Task: give the experimental result for Al35.9O56.7Cr7.4 (amorphous, film, as-deposited by electron-beam evaporation).
Answer: density 3 g/cm³

Q: What density has been measured for PbSe (clausthalite)?
A: 8.3 g/cm³.

Q: What density has been measured for UOTe (tetragonal)?
A: 11 g/cm³.

Task: give the experimental result for C (Fd-3m, diamond, X-ray density, 298 K).
Answer: density 3.5 g/cm³